| compound | Néel temperature [K], experimental |
|---|---|
| LaMnPO | 375 |
| YMn2Ge2 | 395 |
| DyRhIn5 (P4/mmm, HoCoGa5 type, ordering of c-axis moment component) | 28.1 |
| La2CuO4 (orthorhombic, slightly oxygen deficient, prepared in air at 1100 C) | 235 |
| Fe0.21Mn2.76Pt1.03 | 455 |
| Tb (basal plane spiral) | 230.2 |
| Cr (bcc) | 308 |
| PuO1.52 | 16 |
| SmBa2Cu3O7 (polycrystal, rare-earth moment ordering, oxygen content 7-delta) | 0.61 |
| Sr0.9Ce0.1MnO3 (tetragonal perovskite) | 295 |
| Tm (antiferromagnetic to paramagnetic transition) | 56 |
| CsCoF3 (R-3m) | 8 |
| Tb (upper transition, ferromagnetic at lower temperature) | 229 |
| PrTiO3 (perovskite) | 115 |
| EuCrO3 | 181 |
| CaMnO3 (perovskite, approximate value) | 120 |
| Dy2ZrS5 (powder) | 5.24 |
| Nd0.5Sr0.5MnO3 (approximate; first-order transition from ferromagnetic metal to charge-ordered CE-type antiferromagnet) | 150 |
| Mn0.227Pd0.773 (long-period antiphase-domain superstructure) | 205 |
| KMnCl3 (Pnma, orthorhombic) | 2.1 |
| PuCl3 | 4.5 |
| La0.5Ca0.5MnO3 (approximate, on cooling, ferromagnetic to charge-ordered antiferromagnetic; 180 K on warming) | 150 |
| Sr2FeO3F (K2NiF4 type) | 358 |
| EuC6 | 40 |
| CsDy(MoO4)2 | 1.294 |
| Cs0.35V3O7 (P63/m) | 200 |
| Fe2O3 (amorphous, film, made by thermal decomposition) | 80 |
| CoUO4 (Imma, orthorhombic Ibmm) | 11 |
| Pr2CuO4 (Cu sublattice ordering, approximate) | 280 |
| Fe2SiO4 (α (olivine)) | 65 |
| Lu2Fe17 (P63/mmc, Th2Ni17 type) | 270 |
| Ho | 131.5 |